Values from experiment

[experimental] C (diamond, synthetic diamond): Knoop hardness = 5000 kgf/mm²
[experimental] VC ((001) face, along [1-10], 77 K): Knoop hardness = 2150 kgf/mm²
[experimental] WC (approximate value): Knoop hardness = 2100 kgf/mm²
[experimental] ZnSe (polycrystal, CVD): Knoop hardness = 105 kgf/mm²
[experimental] VN (approximate): Knoop hardness = 1500 kgf/mm²
[experimental] GdB66 (polycrystal, 100 g load): Knoop hardness = 2460 kgf/mm²
[experimental] Al (polycrystal, 100 g load): Knoop hardness = 19 kgf/mm²
[experimental] InN (P63mc, wurtzite): Knoop hardness = 1140 kgf/mm²
[experimental] MoSi2 (I4/mmm, tetragonal, 100 g load): Knoop hardness = 1257 kgf/mm²
[experimental] SiO2 (100 g load, parallel to optical axis, along c): Knoop hardness = 710 kgf/mm²
[experimental] Al2O3 (R-3c, α (sapphire), along c): Knoop hardness = 2200 kgf/mm²
[experimental] KAl2(AlSi3O10)(OH)2 (muscovite): Knoop hardness = 110 kgf/mm²
[experimental] MgO (100 g load): Knoop hardness = 370 kgf/mm²
[experimental] SiO2 (amorphous, fused silica): Knoop hardness = 685 kgf/mm²
[experimental] B4C (ceramic, density 2.41 g/cm3): Knoop hardness = 2800 kgf/mm²
[experimental] TlBr (Pm-3m, CsCl type): Knoop hardness = 12 kgf/mm²